Measured properties

In the laboratory, Fe (673 K) shows a resistivity of 43.3 μΩ cm. According to lab measurements, Na (bcc) has a resistivity of 4.985 μΩ cm. According to lab measurements, Cd (at 0.88 of melting temperature) has a resistivity of 13.2 μΩ cm. In the laboratory, Cd (293 K) shows a resistivity of 7.46 μΩ cm.